Laboratory data

## Mg (standard sublimation enthalpy)
Experimental results
cohesive energy: 148 kJ/mol

## Ni (heat of sublimation at 298 K, 298 K)
Experimental results
cohesive energy: 425 kJ/mol

## Be (hcp, heat of atomization)
Experimental results
cohesive energy: 322 kJ/mol

## AgI (298 K)
Experimental results
cohesive energy: 453 kJ/mol

## Pb (standard enthalpy of atomisation at 298 K, 298 K)
Experimental results
cohesive energy: 195 kJ/mol

## Ca
Experimental results
cohesive energy: 176 kJ/mol

## Sc (0 K)
Experimental results
cohesive energy: 376 kJ/mol

## Li (Im-3m, bcc, standard enthalpy of atomization at 298 K, 298 K)
Experimental results
cohesive energy: 159 kJ/mol